Mg2NiH4 (Ni-site Debye temperature only, from gamma-ray scattering) by measurement -> Debye temperature 520 K
Nb (derived from measured elastic constants by VRH averaging, elastic) by measurement -> Debye temperature 268 K
H2 (hcp, para-hydrogen, low-temperature limit, extrapolated to zero pressure, calorimetric) by measurement -> Debye temperature 121 K
Ni50Mn37In2.6Sn10.4 (martensite, calorimetric) by measurement -> Debye temperature 310 K
ZnS (low-temperature limit, near 0 K, calorimetric) by measurement -> Debye temperature 315 K
Zn (at T about half the Debye temperature, calorimetric) by measurement -> Debye temperature 240 K
B (β, low-temperature limit) by measurement -> Debye temperature 1370 K
Al (from elastic constants at ordinary temperatures, elastic) by measurement -> Debye temperature 413 K